Cu2MnAl is metallic, so its gap is 0 eV. Consider Cu3GdS3, which has a gap of about 1.62 eV.